Measurements on C (Fd-3m, diamond) yield a breakdown field of 8 MV/cm.

By experiment, one obtains for GaAs (maximum reported value, 300 K) a breakdown field of 0.6 MV/cm.